| formula | linear thermal expansion coefficient [10⁻⁶/K], measured |
|---|---|
| AlN (ceramic, 98% AlN ceramic) | 4.6 |
| PbTe (cubic, 100 K) | 18 |
| Cr2Mo3O12 (orthorhombic, along b, 773 to 1073 K) | 6.8 |
| Mg1.98Zn0.02Al4Si5O18 (hexagonal cordierite (indialite structure), along c, 298 to 1083 K) | -0.75 |